Experimental results

| formula | formation enthalpy [kcal/mol], experimental |
|---|---|
| S (monoclinic, relative to orthorhombic S) | 0.08 |
| TeCl4 (298 K) | -77.4 |